formula, source, unit cell
"Cd(NH3)6(BF4)2 (Fm-3m, K2PtCl6 type (J1_1))", experimental, a = 11.4 Å